Values from experiment

Researchers measured MoSi2 (film, typical value for thermally formed silicide) and found that its resistivity is 100 μΩ cm.
When Ni (ideal resistivity, 77 K) is measured, the resistivity is 0.5 μΩ cm.
Researchers measured Cu (commercial monofilament wire) and found that its resistivity is 1.71 μΩ cm.
When Al (printed as conductivity, 293 K) is measured, the resistivity is 2.78 μΩ cm.
Researchers measured Ru (P63/mmc, hcp, along c, 300 K) and found that its resistivity is 5.92 μΩ cm.
Researchers measured Mg (P63/mmc, hcp, in the basal plane, 293 K) and found that its resistivity is 4.52 μΩ cm.
When Cu0.903Zn0.097 (Fm-3m, α (fcc)) is measured, the resistivity is 3.9 μΩ cm.
When W (600 K) is measured, the resistivity is 13 μΩ cm.
Researchers measured Sb (conductivity, 194 K) and found that its resistivity is 28.03 μΩ cm.
When Ag (approximate value, 273 K) is measured, the resistivity is 1.52 μΩ cm.
Researchers measured Zn (293 K) and found that its resistivity is 6.25 μΩ cm.
When Bi2Sr2CaCu2O8 (Tc 83 K, along b, 300 K) is measured, the resistivity is 350 μΩ cm.
When Zr (near 273 K (temperature printed as 237 K)) is measured, the resistivity is 41 μΩ cm.
When U (295 K) is measured, the resistivity is 25.6 μΩ cm.
Researchers measured Mn2Ru0.48Ga (F-43m, film, C1b, film on MgO) and found that its resistivity is 221 μΩ cm.
Researchers measured Mg0.9547Al0.0453 (293 K) and found that its resistivity is 13.4 μΩ cm.
When Ni (fcc, 293 K) is measured, the resistivity is 6.85 μΩ cm.
When V (bcc, 293 K) is measured, the resistivity is 19.5 μΩ cm.
Researchers measured Be (P63/mmc, hcp, 295 K) and found that its resistivity is 3.25 μΩ cm.
Researchers measured Re (residual resistivity subtracted, 80 K) and found that its resistivity is 2.53 μΩ cm.
Researchers measured Ti (1173 K) and found that its resistivity is 160 μΩ cm.
Researchers measured Re (P63/mmc, hcp, 293 K) and found that its resistivity is 17 μΩ cm.
When TaSi2 (along c, 293 K) is measured, the resistivity is 20.2 μΩ cm.
When Mo (273 K) is measured, the resistivity is 5.14 μΩ cm.